Laboratory data

| composition | unit cell, measured |
|---|---|
| GdB12 (cubic) | a = 7.524 Å |
| CsMn2F6 (CsAgFeF6 type) | a = 7.301 Å, b = 7.711 Å, c = 10.204 Å |
| RuSb2Te (skutterudite) | a = 9.268 Å |
| Na2SrBa2Al4F20 (bøgvadite) | a = 7.11 Å, b = 19.907 Å, c = 5.347 Å |
| PtTe2Cl12 (tetragonal) | a = 7.41 Å, b = 7.41 Å, c = 9.85 Å |
| Cd1.025V1.975O4 (Fd-3m, spinel) | a = 8.7 Å |
| Mg3N2 (cI80) | a = 9.97 Å |
| CaPt2 (Fd-3m, MgCu2 type) | a = 7.625 Å |
| Cu2CdSnS4 (I-42m, cernyite, stannite type) | c = 10.845 Å |
| CaAl2Si2O8 (anorthite) | a = 8.18 Å, b = 12.87 Å, c = 14.18 Å |
| Cu2GeTe3 (tetragonal ZnS-type) | a = 5.916 Å, c = 11.853 Å |
| SnTe3O8 (cubic) | a = 11.122 Å |
| Li2MoO4 | a = 14.24 Å |
| B4C (R-3m) | a = 5.6 Å, c = 12.086 Å |
| CeCu1.5In1.5 (P4/nmm, CaBe2Ge2 type) | a = 4.245 Å, c = 10.55 Å |
| MgCd (B19) | a = 5.005 Å, b = 3.222 Å, c = 5.27 Å |
| CeS (Fm-3m, NaCl type, 298 K) | a = 5.779 Å |
| Zn(N2H4)2Cl2 | a = 8.99 Å, b = 7.92 Å, c = 4.13 Å |
| CrBr3 (R-3, hexagonal axes) | a = 6.308 Å, c = 18.35 Å |
| Lu2GeO5 (Q2 type, monoclinic, B2/b setting, unique axis c) | a = 14.76 Å, b = 10.41 Å, c = 6.77 Å |
| MoO3(H2O)0.3333 (orthorhombic) | a = 7.697 Å, b = 12.647 Å, c = 7.338 Å |
| Rb3As (P63/mmc, Na3As type) | a = 6.05 Å |
| TiSSe (P-3m1, CdI2 type) | a = 3.457 Å, c = 5.868 Å |
| NH4BF4 (F-43m, cubic KClO4 type, second modification) | a = 7.55 Å |
| Rb2MnF6 (powder, hexagonal, form listed for below 40 C) | a = 5.86 Å, c = 9.5 Å |
| Nd5Fe2B6 (R-3m, 298 K) | c = 24.17 Å |
| DyCuSn (P63/mmc, CaIn2 type) | a = 4.5 Å, c = 7.245 Å |
| Cu3Al (β, A2, phase stable above 570 C) | a = 2.94 Å |
| CaB2Si2O8 (danburite, 298 K) | a = 8.037 Å, b = 8.757 Å, c = 7.722 Å |
| Na2KC60 (simple cubic) | a = 14.122 Å |
| BaRuO3 (P63/mmc, 4H) | a = 5.729 Å, c = 9.5 Å |
| KNO3 (R-3m, β, trigonal, high-temperature phase above 90 C) | a = 5.425 Å, c = 9.836 Å |